By experiment, one obtains for Mg (P63/mmc, hcp, average over the differing neighbour directions in hcp, for Mg-Mg, 293 K) a bond length of 3.22 Å.
By experiment, one obtains for Ca2(SiO3OH)(OH) (α-C2SH, average over Ca coordination polyhedra, for Ca-O) a bond length of 2.438 Å.